AuIn is a metal (Eg = 0 eV). Au3Cu has no band gap: it is a metal. ScAlAu2 is metallic, so its band gap is 0 eV. For Au5Al2, the band gap is zero. AuSb2 is metallic, so its band gap is 0 eV. UPt4Au is a metallic conductor, and has no band gap.